[lab-measured] VO(OH)2 (C2/c, duttonite, calculated from X-ray cell): density = 3.2 g/cm³
[lab-measured] Nb (293 K): density = 8.6 g/cm³
[lab-measured] Na2ZrSi3O9(H2O)2 (catapleiite): density = 2.7 g/cm³
[lab-measured] CaCl2: density = 2.2 g/cm³
[lab-measured] Al (commercial purity, grade L2): density = 2.7 g/cm³
[lab-measured] CaCO3 (calcite, printed as specific gravity): density = 2.7 g/cm³
[lab-measured] SmMgF4 (Cmcm, powder, X-ray density): density = 5.1 g/cm³
[lab-measured] Fe3O4 (Fd-3m, magnetite, mineral specific gravity): density = 5.2 g/cm³
[lab-measured] Al (rolled): density = 2.7 g/cm³
[lab-measured] Pb3Mn3TeP2O14 (trigonal): density = 6 g/cm³
[lab-measured] Zr (Im-3m, β (bcc), 1135 K): density = 6.4 g/cm³
[lab-measured] Al18Si12N8O39 (X-phase, triclinic, calculated from triclinic cell): density = 3 g/cm³
[lab-measured] Cu2Ga4Te7 (F-43m, sphalerite, directly measured, not X-ray): density = 5.8 g/cm³
[lab-measured] SiO2 (amorphous, vitreous silica aged at 1000 C, 293 K): density = 2.2 g/cm³
[lab-measured] Ti2O3 (R-3c, corundum type): density = 4.6 g/cm³
[lab-measured] S (amorphous, γ): density = 1.9 g/cm³
[lab-measured] NaCa2Si3O8(OH) (P-1, pectolite, calculated from unit cell): density = 2.9 g/cm³
[lab-measured] ZnS (sphalerite, 298 K): density = 4.1 g/cm³
[lab-measured] Li3AlP2 (orthorhombic, calculated from X-ray cell): density = 1.9 g/cm³
[lab-measured] TlGaS2 (293 K): density = 5.7 g/cm³
[lab-measured] C (Fd-3m, diamond, at 273 or 293 K): density = 3.5 g/cm³
[lab-measured] Pb0.92La0.08Zr0.7Ti0.3O3 (ceramic): density = 7.8 g/cm³
[lab-measured] Lu3Al5O12 (garnet, Pr-doped): density = 6.7 g/cm³
[lab-measured] Mg0.9804In0.0196 (hexagonal, 78 K): density = 1.9 g/cm³
[lab-measured] Al2Te3 (300 K): density = 4.5 g/cm³
[lab-measured] Mn2FeSbO6 (R-3, ilmenite type): density = 5.6 g/cm³
[lab-measured] Zr (Im-3m, bcc, 1135 K): density = 6.5 g/cm³
[lab-measured] PrIn3S6 (Pbam, orthorhombic, directly measured density): density = 4.4 g/cm³
[lab-measured] Fe2B (tetragonal, theoretical density): density = 7.3 g/cm³
[lab-measured] BaFe12O19 (P63/mmc, magnetoplumbite (M-type), theoretical (X-ray) density): density = 5.3 g/cm³
[lab-measured] Ba3MnTa2O9 (perovskite, theoretical density from lattice constants): density = 7.7 g/cm³
[lab-measured] MnI2 (hexagonal, 298 K): density = 5 g/cm³